{"formula": "MgO (1000 K)", "source": "experimental", "thermal conductivity [W/(cm K)]": 0.1}
{"formula": "Y3Al5O12 (Ia-3d, garnet, 300 K)", "source": "experimental", "thermal conductivity [W/(cm K)]": 0.11}
{"formula": "Cu0.706Zn0.294 (brass, 30% Zn by weight, 723 K)", "source": "experimental", "thermal conductivity [W/(cm K)]": 1.5}
{"formula": "Cu (at least 99.9% pure, 1000 K)", "source": "experimental", "thermal conductivity [W/(cm K)]": 3.6}
{"formula": "Si (bulk)", "source": "experimental", "thermal conductivity [W/(cm K)]": 1.4}
{"formula": "PbZrO3 (ceramic, 74.5% dense, measured in vacuum, 530.2 K)", "source": "experimental", "thermal conductivity [W/(cm K)]": 0.015}
{"formula": "Fe (purity at least 99.9%, 1 K)", "source": "experimental", "thermal conductivity [W/(cm K)]": 0.75}
{"formula": "Ag (fcc)", "source": "experimental", "thermal conductivity [W/(cm K)]": 4.3}
{"formula": "C (polycrystal, graphite, HOPG, along c)", "source": "experimental", "thermal conductivity [W/(cm K)]": 0.1}
{"formula": "BaTiO3 (polycrystal, 200 K)", "source": "experimental", "thermal conductivity [W/(cm K)]": 0.055}
{"formula": "ZnSb (conductivity 556 S/cm, 298 K)", "source": "experimental", "thermal conductivity [W/(cm K)]": 0.03}
{"formula": "Ti (purity at least 99.9%, 8 K)", "source": "experimental", "thermal conductivity [W/(cm K)]": 0.12}
{"formula": "Zn (along c, 293 K)", "source": "experimental", "thermal conductivity [W/(cm K)]": 1.2}
{"formula": "GaP (n-type, 300 K)", "source": "experimental", "thermal conductivity [W/(cm K)]": 0.77}
{"formula": "Ti (P63/mmc, polycrystal, hcp, 295 K)", "source": "experimental", "thermal conductivity [W/(cm K)]": 0.2}
{"formula": "H2O (P63/mmc, ice Ih, 273 K)", "source": "experimental", "thermal conductivity [W/(cm K)]": 0.021}
{"formula": "NaCl (81 K)", "source": "experimental", "thermal conductivity [W/(cm K)]": 0.29}
{"formula": "Al2O3 (1973 K)", "source": "experimental", "thermal conductivity [W/(cm K)]": 0.06}
{"formula": "Ta (at least 99.9% pure, 1600 K)", "source": "experimental", "thermal conductivity [W/(cm K)]": 0.63}
{"formula": "InAs (F-43m, zincblende)", "source": "experimental", "thermal conductivity [W/(cm K)]": 0.27}
{"formula": "BaTiO3 (polycrystal, 120 K)", "source": "experimental", "thermal conductivity [W/(cm K)]": 0.098}
{"formula": "RbBr (lattice part)", "source": "experimental", "thermal conductivity [W/(cm K)]": 0.04}
{"formula": "Ta (100 K)", "source": "experimental", "thermal conductivity [W/(cm K)]": 0.59}
{"formula": "Au (purity at least 99.9%, 5 K)", "source": "experimental", "thermal conductivity [W/(cm K)]": 21}